Laboratory data

- ZnO (hexagonal, 293 K): refractive index (experimental) 2
- Fe5(SO4)6(OH)2(H2O)20 (at 589 nm, copiapite, middle principal value): refractive index (experimental) 1.5
- Be3Al2Si6O18 (at 589 nm, beryl, synthetic emerald, greatest principal value): refractive index (experimental) 1.6
- Tl2SeO4 (at 589 nm, middle principal value): refractive index (experimental) 2